Table 8. Band gap of some solids
Material	E_g (eV)
RbFe2As2	0
FeP2	0.37